Reported measurements

formula, source, activation energy of diffusion [eV]
Al (for Al), measured, 1.4
"La0.9Sr0.1Ga0.8Mg0.2O2.85 (perovskite, for O)", measured, 0.74
"Ag (fcc, substitutional He, vacancy mechanism, for He)", measured, 1.5
"Ca2SiO4 (α, for Ca)", measured, 2.385
"Be (for Fe, 973 to 1349 K)", measured, 2.2463
"NaI (high-temperature interstitial mechanism, for Cu)", measured, 0.545
"Se (amorphous, for Zn)", measured, 0.29
"CaF2 (for F, 943 to 1223 K)", measured, 1.91